As measured, AlN (300 K) is found to have a Young's modulus of 344.74 GPa. As measured, Al2O3 (ceramic, grain size 0.5 um, about 99.95% dense) is found to have a Young's modulus of 400 GPa. As measured, HfC (polycrystal, C/Hf 0.967, adjusted to zero porosity, 298 K) is found to have a Young's modulus of 462 GPa. As measured, BeO (ceramic, α, hexagonal, 99.5% pure, density 3.01 g/cm3) is found to have a Young's modulus of 386 GPa. Cu0.706Zn0.294 (polycrystal, fcc, 70 wt% Cu, 30 wt% Zn, cold-rolled) was studied experimentally, and its Young's modulus equals 110 GPa. Cu (polycrystal, cold-rolled textured sheet, in sheet plane, along 45 deg to rolling direction) was studied experimentally, and its Young's modulus equals 107 GPa. As measured, Al2O3 (ceramic, 99.9% Al2O3 ceramic) is found to have a Young's modulus of 386 GPa. As measured, SiC (mirror blank material) is found to have a Young's modulus of 403 GPa. Au (film, polycrystalline, little texture, 298 K) was studied experimentally, and its Young's modulus equals 57 GPa. Al2O3 (ceramic, hot-pressed, 99.3% dense, 298 K) was studied experimentally, and its Young's modulus equals 379 GPa. Sc17.125Zr17.125Nb17.125Ta17.125Rh15.75Pd15.75 (Pm-3m, CsCl type) was studied experimentally, and its Young's modulus equals 121 GPa. As measured, Co85P15 (amorphous, electrodeposited, magnetically unsaturated, 298 K) is found to have a Young's modulus of 120 GPa. MgO (whisker) was studied experimentally, and its Young's modulus equals 310.1 GPa. As measured, Cu (298 K) is found to have a Young's modulus of 120.62 GPa. As measured, Be (wire filament) is found to have a Young's modulus of 310 GPa. As measured, Al (polycrystal, commercially pure, hard-worked) is found to have a Young's modulus of 69.63 GPa. As measured, Cu (storage modulus, DMA reference material, 477 K) is found to have a Young's modulus of 110 GPa. Ti (commercially pure) was studied experimentally, and its Young's modulus equals 100 GPa. Al (99.996% purity) was studied experimentally, and its Young's modulus equals 70.51 GPa. BaAl2Si2O8 (ceramic, celsian, flexural modulus, 298 K) was studied experimentally, and its Young's modulus equals 100 GPa. As measured, SiC (ceramic, typical matrix material value) is found to have a Young's modulus of 400 GPa. Mo (polycrystal, powder metallurgy) was studied experimentally, and its Young's modulus equals 316 GPa. As measured, SiO2 (amorphous, silica glass, 293 K) is found to have a Young's modulus of 68.9 GPa. As measured, Al2O3 (R-3c, ceramic, corundum, 99.9% alumina) is found to have a Young's modulus of 370 GPa.